Researchers measured Bi24Fe2O39 (film, sputtered on platinized silicon, annealed at 450 °C or below) and found that its static permittivity is 113.
When LiAlSi2O6 (ceramic, spodumene, at 1 MHz) is measured, the static permittivity is 6.4.
When Ca2Ba3Ta2TiO12 (ceramic, at 3.4 GHz) is measured, the static permittivity is 61.
When Ba3.9Nd9.4Ti18O54 (ceramic, microwave frequency, sintered without hot pressing) is measured, the static permittivity is 73.
When Ca0.65Nd0.35Ti0.65Ga0.35O3 (ceramic, microwave frequency) is measured, the static permittivity is 45.
Researchers measured Sr0.75Ba0.25Nb2O6 (at 1 kHz, 298 K) and found that its static permittivity is 5000.
When MnWO4 (tensor component 22, 5 to 500 kHz, along x2 axis, 298 K) is measured, the static permittivity is 14.
When ZnSe is measured, the static permittivity is 8.1.
Researchers measured LiTaO3 (along c) and found that its static permittivity is 40.
When Pb(Fe0.5Nb0.5)O3 (rhombohedral, along polar axis, 300 K) is measured, the static permittivity is 2000.
Researchers measured SiO2 (amorphous, film, gate dielectric, 30 nm thick) and found that its static permittivity is 3.9.
When Sr0.35Ba0.65(Y0.5Nb0.5)O3 (ceramic, at microwave frequencies) is measured, the static permittivity is 34.
When Bi0.36Pb0.64Sc0.36Ti0.64O3 (ceramic) is measured, the static permittivity is 2010.
Researchers measured Ba3LaNb3O12 (ceramic, at 6.76 GHz) and found that its static permittivity is 48.
When ZnTe (zincblende) is measured, the static permittivity is 10.
When K0.47Na0.47Ba0.06Nb0.94Zr0.003Ti0.057O3 is measured, the static permittivity is 1190.